composition, source, heat capacity [J/(mol K)]
"Na (at about 50 C, 323 K)", experimental, 27.9
MnCO3 (298 K), experimental, 80.3
"Bi (R-3m, α-As type, 298 K)", experimental, 25.52
"Na2B4O7(H2O)10 (C2/c, borax, 298 K)", experimental, 615